## PbS (galena)
Lab-measured results
melting point: 1370 K

## NaF
Lab-measured results
melting point: 1268 K

## Na
Lab-measured results
melting point: 370.7 K

## Sr(PO3)2 (congruent)
Lab-measured results
melting point: 1255 K

## B(TeOF5)3
Lab-measured results
melting point: 310 K

## Fe2SiO4
Lab-measured results
melting point: 1470 K

## Si2Te3 (incongruent)
Lab-measured results
melting point: 1165 K

## VC (Fm-3m, rock-salt)
Lab-measured results
melting point: 3023 K